Researchers measured GaAs (film, hole trap, DLTS activation energy, for Cu) and found that its defect level above the valence band is 0.42 eV.
When GaN (acceptor, N site, for Si) is measured, the defect level above the valence band is 0.19 eV.
When Si (acceptor, ground state, for B) is measured, the defect level above the valence band is 0.044 eV.
When ZnS (acceptor, A-centre, Cl on S site, approximate, assignment disputed, for Zn vacancy-Cl complex) is measured, the defect level above the valence band is 0.44 eV.